Measured properties

According to lab measurements, Tb4O7 (fluorite cubic, B0' = 4) has a bulk modulus of 196 GPa. In the laboratory, Fe (Im-3m, α, 298 K) shows a bulk modulus of 169 GPa.